Laboratory data

Q: What unit cell has been measured for TiCl2 (P-3m1, CdI2 type)?
A: a = 3.56 Å, c = 5.87 Å.

Q: What unit cell has been measured for IrMn3N (Pm-3m, cubic antiperovskite)?
A: a = 3.913 Å.

Task: give the experimental result for CsUF6 (R-3, KOsF6 type, hexagonal axes).
Answer: unit cell a = 8.04 Å, c = 8.39 Å

Task: give the experimental result for SnSO4 (orthorhombic).
Answer: unit cell a = 8.799 Å

Task: give the experimental result for HgAl2Se4 (I-4, defect chalcopyrite, 298 K).
Answer: unit cell a = 5.69 Å, c = 10.7 Å

Task: give the experimental result for ErH2 (β).
Answer: unit cell a = 5.126 Å

Q: What unit cell has been measured for K2PdCl4 (P4/mmm)?
A: a = 7.075 Å, c = 4.112 Å.

Task: give the experimental result for BaTiO3 (tetragonal).
Answer: unit cell c = 4.02 Å

Q: What unit cell has been measured for WSi2 (I4/mmm, C11b, as cast)?
A: a = 3.214 Å, c = 7.833 Å.

Task: give the experimental result for Rb2(RuCl4(H2O)(NO))Cl(H2O).
Answer: unit cell a = 11.476 Å, b = 6.751 Å, c = 15.914 Å

Task: give the experimental result for PbAl3(AsO4)2(OH)5(H2O) (philipsbornite, rhombohedral, hexagonal setting).
Answer: unit cell a = 7.11 Å, c = 17.05 Å

Task: give the experimental result for NaMg2Fe5(OH)6(SO4)7(H2O)33 (R-3, slavikite).
Answer: unit cell a = 12.2 Å, c = 35.13 Å